SnO2 (P42/mnm, rutile) was studied experimentally, and its unit cell equals a = 4.737 Å, c = 3.185 Å.
As measured, PuP is found to have a unit cell of a = 5.651 Å.
FeYbO3 (orthorhombic) was studied experimentally, and its unit cell equals a = 5.233 Å, b = 5.557 Å, c = 7.57 Å.
As measured, Cu3.17Si (P-3m1) is found to have a unit cell of a = 4.06 Å, c = 7.33 Å.
As (α, rhombohedral) was studied experimentally, and its unit cell equals a = 3.76 Å, c = 10.548 Å.
PtSn2 (cF12) was studied experimentally, and its unit cell equals a = 6.42 Å.
As measured, NaHF2 (R-3m, CsCl2I type, 298 K) is found to have a unit cell of a = 3.468 Å, c = 13.76 Å.
Nd3Ga5O12 (Ia-3d, garnet) was studied experimentally, and its unit cell equals a = 12.5 Å.
CsCl (cP2) was studied experimentally, and its unit cell equals a = 4.13 Å.
TiN (Fm-3m, NaCl type, bulk, stoichiometric) was studied experimentally, and its unit cell equals a = 4.243 Å.
As measured, TiC (293 K) is found to have a unit cell of a = 4.317 Å.
BaMnO3 (hexagonal) was studied experimentally, and its unit cell equals a = 5.699 Å, c = 4.815 Å.
As measured, LiFeS2 (hexagonal, delithiated from Li2FeS2) is found to have a unit cell of a = 3.87 Å.
NbC (face centered cubic) was studied experimentally, and its unit cell equals a = 4.47 Å.
Mg2SiO4 (forsterite) was studied experimentally, and its unit cell equals b = 10.2 Å, c = 5.98 Å.
As measured, YGaMnO4 (R-3m, (1,1)-type) is found to have a unit cell of a = 3.467 Å, c = 25.29 Å.